Laboratory data

Y3Fe5O12 (Ia-3d, garnet, K1, 77 K) | experimental | magnetic anisotropy constant -0.0022 MJ/m³
SmTiFe10 (I4/mmm, ThMn12 type, K1, uniaxial) | experimental | magnetic anisotropy constant 4.3 MJ/m³
Co (hexagonal, 298 K) | experimental | magnetic anisotropy constant 0.53 MJ/m³
Mn0.20Ni0.40Fe2.40O4 (90 K) | experimental | magnetic anisotropy constant -0.0062 MJ/m³
Ni0.587Fe0.413 (furnace cooled, more nearly disordered, 298 K) | experimental | magnetic anisotropy constant 0.0001 MJ/m³
Mn2.5Ga (I4/mmm, film, D0_22, uniaxial Ku, on Cr (001), 300 K) | experimental | magnetic anisotropy constant 1.2 MJ/m³
Fe (cubic, 298 K) | experimental | magnetic anisotropy constant 0.048 MJ/m³
CoFe2O4 (spinel, 293 K) | experimental | magnetic anisotropy constant 0.38 MJ/m³
CoFe2O4 (spinel, 298 K) | experimental | magnetic anisotropy constant 0.29 MJ/m³
FePt (P4/mmm, film, L1_0, (001) film on MgO(001), grown at 230 C, order parameter 0.8) | experimental | magnetic anisotropy constant 5 MJ/m³
BaCo0.5Fe17.5O27 (hexagonal, K1, 298 K) | experimental | magnetic anisotropy constant 0.24 MJ/m³
NiFe2O4 (spinel) | experimental | magnetic anisotropy constant -0.0054 MJ/m³
Gd26Fe74 (amorphous, film, perpendicular anisotropy of film) | experimental | magnetic anisotropy constant 0.025 MJ/m³
Co (film, electrodeposited, 0.017 um thick; constant depends on thickness) | experimental | magnetic anisotropy constant 0.82 MJ/m³
Co0.8Fe2.2O4 (Fd-3m, spinel) | experimental | magnetic anisotropy constant 0.29 MJ/m³
Mn1.6Fe1.4O4 (88 K) | experimental | magnetic anisotropy constant -0.015 MJ/m³
CoFe2O4 (cubic, K1, 298 K) | experimental | magnetic anisotropy constant 0.27 MJ/m³
FePt (P4/mmm, film, L10, uniaxial Ku, epitaxial film co-deposited at 770 K, long-range order S=0.9) | experimental | magnetic anisotropy constant 5 MJ/m³
FePt (P4/mmm, film, L1_0, Fe/Fe30.5Pt69.5 multilayer annealed at 700 C, ordering incomplete) | experimental | magnetic anisotropy constant 2.5 MJ/m³
BaFe12O19 (P63/mmc, magnetoplumbite, 298 K) | experimental | magnetic anisotropy constant 0.33 MJ/m³
Fe3O4 (Fd-3m, inverse spinel, K1, 298 K) | experimental | magnetic anisotropy constant -0.013 MJ/m³
Ho3Fe5O12 (garnet, 80 K) | experimental | magnetic anisotropy constant -0.08 MJ/m³
BaFe12O19 (hexagonal, 298 K) | experimental | magnetic anisotropy constant 0.33 MJ/m³
Co1.1Fe1.9O4 (Fd-3m, spinel, 298 K) | experimental | magnetic anisotropy constant 0.18 MJ/m³